Experiment gives GeTe (750 K) a thermal conductivity of 3.2 W/(m K).